Experimental results

(NH4)2MnCl4(H2O)2 (at 589 nm, along c) was studied experimentally, and its refractive index equals 1.607.
As measured, CaF2 (Fm-3m, at 11000 nm, fluorite, 300 K) is found to have a refractive index of 1.268.
AsI3 (at 589 nm, hexagonal, approximate, in the basal plane) was studied experimentally, and its refractive index equals 2.59.
As measured, PbCO3 (at 589 nm, cerussite, greatest principal value) is found to have a refractive index of 2.078.
Si3N4 (at 589 nm, synthetic sample, purity not investigated, greatest principal value) was studied experimentally, and its refractive index equals 2.18.
As measured, ZnTe (at 590 nm) is found to have a refractive index of 3.1.
As measured, TiO2 (I41/amd, at 589 nm, anatase, along c) is found to have a refractive index of 2.4886.
SiO2 (at 589 nm, quartz, mean of the principal indices) was studied experimentally, and its refractive index equals 1.55.
Na0.16Ca3.84Al5.88Si6.12O24.96Cl0.04 (at 600 nm, scapolite, natural meionite, along c) was studied experimentally, and its refractive index equals 1.5564.
ZnS (at 1550 nm) was studied experimentally, and its refractive index equals 2.27.
As measured, TlI (at 650 nm, 298 K) is found to have a refractive index of 2.72.
InSb (film, at 1000 nm) was studied experimentally, and its refractive index equals 4.3.
As measured, NH4CrO3F (orthorhombic, least principal value) is found to have a refractive index of 1.623.
As measured, NiSi (film, at 12398 nm, polycrystalline film) is found to have a refractive index of 5.343.
CuAs2O4 (at 589 nm, trippkeite, in the basal plane) was studied experimentally, and its refractive index equals 1.9.
As measured, Ni(NO3)2(H2O)6 (greatest principal value) is found to have a refractive index of 1.56.
As measured, TiN0.4C0.6 (at 400 nm) is found to have a refractive index of 1.65.
In(OH)3 (at 589 nm) was studied experimentally, and its refractive index equals 1.716.
CaAl2Si2O8 (amorphous, at 589 nm, anorthite-composition glass) was studied experimentally, and its refractive index equals 1.5755.
Na4SSi3Al3O12 (at 589 nm, lazurite) was studied experimentally, and its refractive index equals 1.5.
As measured, CdGeP2 (I-42d, at 10000 nm, chalcopyrite, in the basal plane) is found to have a refractive index of 3.1508.
Zr2O(SO4)3(H2O)5 (at 589 nm, monoclinic, greatest principal value) was studied experimentally, and its refractive index equals 1.67.
NaBeSi3O7(OH) (Pnma, at 589 nm, epididymite, optically positive sample, greatest principal value) was studied experimentally, and its refractive index equals 1.546.
KCa4FSi8O20(H2O)8 (at 589 nm, apophyllite, optically negative sample, in the basal plane) was studied experimentally, and its refractive index equals 1.5433.
SiO2 (C2/c, at 589 nm, coesite, mean index, natural mineral) was studied experimentally, and its refractive index equals 1.595.
As measured, FeGe(OH)6 (P42/n, at 589 nm, stottite, along c) is found to have a refractive index of 1.728.
As measured, HgS (at 671 nm, vermilion, artificial pigment, along c) is found to have a refractive index of 3.14.
Nd2O3 (film, at 550 nm, varies with substrate temperature) was studied experimentally, and its refractive index equals 2.
As measured, BaTiO3 (tetragonal, undoped, in the basal plane, 293 K) is found to have a refractive index of 2.412.
As measured, Al2O3 (at 5577 nm, sapphire, in the basal plane, 297 K) is found to have a refractive index of 1.5864.
As measured, Na3AlF6 (film, at 550 nm, cryolite) is found to have a refractive index of 1.35.
As measured, CaF2 (Fm-3m, at 589 nm, fluorite) is found to have a refractive index of 1.436.